Values from experiment

Task: give the experimental result for Ti (polycrystal, commercially pure, Grade 2).
Answer: Young's modulus 110 GPa

Q: What Young's modulus has been measured for Cu (in tension)?
A: 128 GPa.

Q: What Young's modulus has been measured for (Y2O3)0.03(ZrO2)0.97 (ceramic, tetragonal, 298 K)?
A: 214 GPa.

Task: give the experimental result for Be (I-70 grade, 298 K).
Answer: Young's modulus 287 GPa